KMnCl3 (congruent) | lab-measured | melting point 507 °C
MnSiO3 (rhodonite, incongruent, forms tridymite and melt) | lab-measured | melting point 1290 °C
Ti3Rh5 (orthorhombic, congruent, approximate) | lab-measured | melting point 1800 °C
BiI3 (trigonal layered) | lab-measured | melting point 408 °C